compound	density (measured) [g/cm³]
U (P42nm, β, tetragonal, 973 K)	18
Na2SiO3	2.6
ZnSe (chemical vapor deposited)	5.3
PbWO4 (raspite, natural mineral, specific gravity)	8.5
ThS2	7.4
Mg6Cr2CO3(OH)16(H2O)4 (stichtite)	2.2
Nb5As3 (Pnma, Hf5As3 type, X-ray density)	8.5
LiAlSi2O6 (spodumene (hiddenite))	3.2
AlO(OH) (diaspore, 298 K)	3.4
Cs3BP2 (calculated from X-ray cell)	3.5
(NH4)3Cr(OH)6Mo6O18(H2O)7 (P-1)	2.9
Ge (tetragonal high density form, high-density form obtained above 120 kbar)	5.9
Mg3Sb2 (P-3m1, α, calculated from X-ray cell)	4
Na5K2Ca(Al6Si6O24)(S5)(SH) (sulfhydrylbystrite)	2.4
Eu3Ga2As4 (monoclinic, calculated from X-ray cell, 200 K)	6.3
HBO2 (γ (orthorhombic))	1.8
Na8(AlO2)8(SiO2)40(H2O)24 (mordenite, hydrated zeolite)	2.1
Zn(NH3)4Mo(O2)4 (I-4, directly measured, not X-ray density)	2.3
Cu3Se2 (P-421m, umangite, calculated from unit cell)	6.6
Ca4Al2(OH)12SO4(H2O)6 (R-3, directly measured, not X-ray)	2
Mg4(CO3)3(OH)2(H2O)3 (powder)	2.2
Pb0.93La0.07Zr0.6Ti0.4O3 (ceramic)	7.8
GdSi2	6.4
HfC (fcc)	13